Laboratory data

- LiIO3 (d33): second-harmonic coefficient (measured) 4.5 pm/V
- InSb (F-43m, at 28000 nm, zincblende, d14): second-harmonic coefficient (measured) 560 pm/V